Values from experiment

Researchers measured Zn3V2TeO10 (monoclinic) and found that its band gap is 2.96 eV.
Researchers measured GaAs (bulk, 300 K) and found that its band gap is 1.42 eV.
Researchers measured CeO2 (cubic) and found that its band gap is 3.2 eV.
Researchers measured AlP (approximate value) and found that its band gap is 2.5 eV.
Researchers measured SrTiO3 (indirect, photoelectrolysis quantum efficiency) and found that its band gap is 3.2 eV.
When HfNiSn (half-Heusler, approximate, undoped) is measured, the band gap is 0.22 eV.
Researchers measured Ag2S (α, monoclinic, approximate, 298 K) and found that its band gap is 1.0 eV.
Researchers measured GaSb (0 K) and found that its band gap is 0.78 eV.